Reported measurements

By experiment, one obtains for GdFe4 (hexagonal) a unit cell of a = 5.15 Å, c = 6.64 Å. Measurements on Al2SiO5 (sillimanite) yield a unit cell of a = 7.43 Å, c = 5.74 Å. By experiment, one obtains for Cr3C2 (D5_10 type) a unit cell of a = 2.82 Å, b = 5.53 Å, c = 11.47 Å. Measurements on Cu2ZnSnS4 (I-4, kesterite) yield a unit cell of a = 5.426 Å, c = 10.81 Å. Measurements on Ba4(BN2)2O (orthorhombic) yield a unit cell of a = 15.753 Å, b = 7.291 Å, c = 7.319 Å. By experiment, one obtains for MgAl0.1Mn1.9O4 (powder, tetragonal spinel) a unit cell of c = 9.18 Å. By experiment, one obtains for Sr2Co2O5 (brownmillerite) a unit cell of c = 5.47 Å. By experiment, one obtains for Bi2Sr2CaCu2O8 (polycrystal, 2212, pseudotetragonal average cell, 300 K) a unit cell of a = 5.408 Å, b = 5.408 Å, c = 30.68 Å.